Values from experiment

- Cu5.5SiFe4Sn12S32 (Fd-3m, cation-deficient spinel, average over mixed Fe/Sn octahedral site, for Sn-S): bond length (lab-measured) 2.5365 Å